Measured properties

compound	Debye temperature (experimental) [K]
CaF2 (from specific heat at T near half the Debye temperature, calorimetric)	470